## SiC (ceramic, hot-isostatic-pressed, >99.5% SiC, zero porosity, 873 K)
Experimental results
thermal conductivity: 75 W/(m K)

## Al2O3 (ceramic, 99% Al2O3, 298 K)
Experimental results
thermal conductivity: 35 W/(m K)

## Cu (residual resistivity ratio 300, 70 K)
Experimental results
thermal conductivity: 638 W/(m K)

## Ge (p-type, 298 K)
Experimental results
thermal conductivity: 64 W/(m K)

## Al2O3 (sapphire)
Experimental results
thermal conductivity: 45 W/(m K)

## CaSiO3 (ceramic, wollastonite)
Experimental results
thermal conductivity: 2.6 W/(m K)

## C (graphite, along a, 300 K)
Experimental results
thermal conductivity: 2000 W/(m K)

## Au (1200 K)
Experimental results
thermal conductivity: 255 W/(m K)

## Sn0.85Mn0.15Te (lattice part, approximate, lowest value over the measured temperature range)
Experimental results
thermal conductivity: 0.8 W/(m K)

## Gd (along c, 300 K)
Experimental results
thermal conductivity: 11 W/(m K)

## AgCl (325 K)
Experimental results
thermal conductivity: 1.1 W/(m K)

## PbTe0.996I0.004 (polycrystal, lattice part, n-type, sintered with mixed grain sizes, approximate, 600 K)
Experimental results
thermal conductivity: 0.4 W/(m K)